Values from experiment

[measured] Gd (low-temperature phase): magnetic order = ferromagnetic
[measured] FeCO3 (with weak ferromagnetism reported): magnetic order = antiferromagnetic
[measured] YbPtSb (F-43m, half-Heusler MgAgAs type): magnetic order = antiferromagnetic
[measured] Co0.25Fe0.75S2: magnetic order = ferromagnetic
[measured] Yb3Pt4 (zero field, ordering vector q = 0): magnetic order = antiferromagnetic
[measured] TiCl2 (CdI2 type): magnetic order = antiferromagnetic
[measured] Pb0.95Sr0.05Mn0.5Ta0.5O3 (perovskite): magnetic order = ferromagnetic
[measured] MnGeN2: magnetic order = antiferromagnetic
[measured] Cu50Mn25Al17Ga8 (polycrystal, Heusler, melt-spun ribbon, 5 K): magnetic order = ferromagnetic
[measured] Cu3(CO3)2(OH)2 (P21, azurite): magnetic order = antiferromagnetic
[measured] La0.7Ce0.3MnO3: magnetic order = ferromagnetic
[measured] Tb (helimagnetic at higher temperature): magnetic order = ferromagnetic
[measured] Ba3NiSb2O9 (P63/mmc, hexagonal BaTiO3 structure): magnetic order = antiferromagnetic
[measured] K3Fe(CN)6: magnetic order = antiferromagnetic
[measured] UP0.67S0.33 (Fm-3m, rocksalt): magnetic order = ferromagnetic
[measured] GaFe3N: magnetic order = antiferromagnetic
[measured] Cu2GaMn (Fm-3m, L21 (Cu2AlMn type)): magnetic order = ferromagnetic
[measured] UGeSe: magnetic order = antiferromagnetic
[measured] BiCrO3 (C2/c, monoclinic C2/c, G-type, with weak ferromagnetism): magnetic order = antiferromagnetic
[measured] CuCl2(H2O)2 (4-sublattice): magnetic order = antiferromagnetic
[measured] Fe5GeTe2 (28 nm thick): magnetic order = ferromagnetic
[measured] EuCrO3 (Pnma): magnetic order = antiferromagnetic
[measured] ErRh4B4 (tetragonal, below re-entrant transition near 0.93 K): magnetic order = ferromagnetic
[measured] K6Eu2Ga10Ge36 (type-I clathrate): magnetic order = ferromagnetic